Experiments find that CaAlB3O7 (at 589 nm, johachidolite, middle principal value) has a refractive index of 1.717.
Experiments find that Mg4Al10Si2O23 (at 589 nm, sapphirine, least principal value) has a refractive index of 1.7055.
Experiments find that CoCO3 (R-3c, at 589 nm, calcite type, in the basal plane) has a refractive index of 1.855.
Experiments find that (NH4)3(ClO4)(CrO4) (at 589 nm, greatest principal value) has a refractive index of 1.668.
Experiment gives Na0.349K0.012Ca0.639Al1.639Si2.361O8 (at 589 nm, labradorite, natural sample, formula from mol% Ab-An-Or, middle principal value) a refractive index of 1.566.
Experiment gives SiO2 (amorphous, film, at 365 nm) a refractive index of 1.47.
Experiment gives LiF (at 213.86 nm, 293 K) a refractive index of 1.4323.
Experiments find that AlP (at 506 nm, at the band gap energy) has a refractive index of 3.027.